{"formula": "LiNH4SO4", "source": "experimental", "spontaneous polarisation [μC/cm²]": 0.5}
{"formula": "Bi2FeCrO6 (film, along [001], 77 K)", "source": "experimental", "spontaneous polarisation [μC/cm²]": 60}
{"formula": "Sn2P2S6 (ferroelectric, 293 K)", "source": "experimental", "spontaneous polarisation [μC/cm²]": 15}
{"formula": "SrTeO3", "source": "experimental", "spontaneous polarisation [μC/cm²]": 3.8}